formula, source, core-level binding energy [eV]
"KF (2p, relative to vacuum level, for K)", measured, 297.3
"Ga2O3 (2p1/2, for Ga)", measured, 1143
"I (4s1/2, for I)", measured, 186
"V2O3 (V 2p3/2, for V)", measured, 515.5
"InTe (In photoelectron line, for In)", measured, 444.1
"KI (3d3/2, relative to conduction band bottom, for I)", measured, 633.9
"NiO (1s, referenced to C 1s at 285.0 eV, for O)", measured, 529.9
"LiFePO4 (Pnma, powder, olivine, 2p1/2, carbon-coated, 1.2577% Al impurity, for Fe)", measured, 724.1
"Na (1s, for Na)", measured, 1071.6
"KCl (2p3/2, for Cl)", measured, 198.4
"Ni2O3 (Ni 2p3/2, for Ni)", measured, 855.6
"Ta (4p1/2, for Ta)", measured, 464
"V (2p1/2, relative to Fermi level, for V)", measured, 519.8
"Ga (L1 (2s), for Ga)", measured, 1298
"Al2SiO5 (Pnma, sillimanite, Al 2p, octahedral Al site, for Al)", measured, 75
"Tc (4s, for Tc)", measured, 68
"Sn2S3 (Sn 3d5/2, Sn4+ component, for Sn)", measured, 486.37
"CuS (S 2p, C 1s = 285 eV reference, for S)", measured, 162.1
"Pd (3d5/2, standard value for metallic Pd, for Pd)", measured, 335.6
"Ba0.9Ce0.1MnO3 (powder, 2H hexagonal perovskite, O 1s, lattice oxygen component; minor secondary phases present, for O)", measured, 529
"MgO (Mg 2p, for Mg)", measured, 48
"Cd2SnO4 (film, spinel, 3d3/2, C 1s at 284.6 eV, film also contains SnO2, for Cd)", measured, 411.6
"Sc (2p1/2, apparently relative to vacuum level, for Sc)", measured, 407.08
"MoS2 (powder, 2s, for S)", measured, 225.97